Laboratory data

formula	bond length (measured) [Å]
UAl4 (oI20, for U-Al)	3
Ti (hcp, for Ti-Ti)	2.9
SnS2 (CdX2 type (layered), for Sn-S)	2.6
GaSb (for Ga-Sb)	2.6
Rb2PbCl6 (cubic, for Pb-Cl)	2.5
YBa2Cu3O6 (P4/mmm, powder, tetragonal, Cu2-O2 in-plane bond, for Cu-O, 296 K)	1.9
NdAl3(BO3)4 (R32, Al-O(3), for Al-O)	1.9
BN (F-43m, zinc blende, for B-N)	1.6
Ti5O9 (P-1, triclinic, mean of Ti(1) octahedron, for Ti-O, 298 K)	2
FeS (P4/nmm, mackinawite, for Fe-S, 298 K)	2.3
Mg3(Ce(NO3)6)2(H2O)24 (to O(1') of one bidentate nitrate, for Ce-O)	2.6
Li5OsO6 (C2/m, four longer bonds of compressed octahedron, for Os-O)	1.9
RhP3 (Im-3, skutterudite, longer edge of anion ring, for P-P, 298 K)	2.3
CaZrO3 (perovskite, for Ca-O)	2.8
HfC (for Hf-C)	2.3
CaSi2 (normal-pressure form, for Si-Si)	2.5
AlBr3 (monoclinic, for Al-Br)	2.2
Zr4Co4Ge7 (V-phase, for Zr-Zr)	3.3
KCuF3 (I4/mcm, tetragonal distorted perovskite, shortest of three Cu-F distances, for Cu-F)	1.9
BaAl2Si2O8 (celsian, mean of four bonds, tetrahedral Al site 0000, for Al-O)	1.7
Tl2Sn2S3 (shortest of four Sn-X bonds, for Sn-S)	2.7
AlF3 (rhombohedral, mean, for Al-F)	1.8
PbZnSiO4 (mean Si-O distance in the silicate tetrahedra, for Si-O)	1.6
RbHSO4 (I, O22-H2 donor bond, for O-H, 296 K)	1